SmPd2P2 (I4/mmm, powder, ThCr2Si2 type) | lab-measured | unit cell a = 4.1 Å, c = 9.866 Å
OsO4 (monoclinic) | lab-measured | unit cell a = 8.66 Å, b = 4.52 Å, c = 4.75 Å
BaAl2Si2O8(H2O) (cymrite) | lab-measured | unit cell b = 36.6 Å
Ge (internal X-ray standard, 99.9999% pure, 298 K) | lab-measured | unit cell a = 5.658 Å
MnCl2 (scacchite) | lab-measured | unit cell a = 3.711 Å, c = 17.59 Å
Fe3Th (PuNi3 type) | lab-measured | unit cell c = 24.96 Å
U3Si2 (P4/mbm, tetragonal) | lab-measured | unit cell a = 7.329 Å, c = 3.901 Å
HfC (fcc) | lab-measured | unit cell a = 4.64 Å